Sn₃O₄ possesses a band gap of approximately 2.9 eV. What is the band gap of LiIO₃? It is 4.37 eV. Consider Mg₃(VO₄)₂, which has a band gap of about 3.85 eV. The band gap of TiOBr is 1.65 eV.